Task: give the experimental result for MgSiO3 (clinopyroxene, mean over M2 octahedral site, for Mg-O).
Answer: bond length 2.15 Å

Q: What bond length has been measured for CaPd(CN)4(H2O)5 (C4-N4, uncertainty about 0.05 A, for C-N)?
A: 1.11 Å.

Q: What bond length has been measured for KNd9(SiO4)6O2 (P63, hexagonal, P63, average over 7-coordinate Nd site, for Nd-O)?
A: 2.48 Å.

Task: give the experimental result for RbH3(SeO3)2 (P212121, I, O(6)-H(2) covalent bond, for O-H, 298 K).
Answer: bond length 1.02 Å

Q: What bond length has been measured for Mn2SiO4 (Pnma, olivine, M1 site, mean of six, for Mn-O)?
A: 2.206 Å.

Q: What bond length has been measured for Mg2SiO4 (Pnma, forsterite, Mg(2)-O(3), two shorter bonds, for Mg-O)?
A: 2.07 Å.

Q: What bond length has been measured for RbI (experimental input to 80 K lattice-dynamics calculation, for Rb-I)?
A: 3.642 Å.

Task: give the experimental result for KCl (for K-Cl).
Answer: bond length 3.139 Å